[experimental] Cu2FeSnS4 (film, spin-coated, low-temperature annealed): band gap = 1.53 eV
[experimental] HfS2 (n-type): band gap = 1.96 eV
[experimental] Sb2Te3 (rhombohedral, indirect, 298 K): band gap = 0.28 eV
[experimental] GeBi2Te4: band gap = 0.18 eV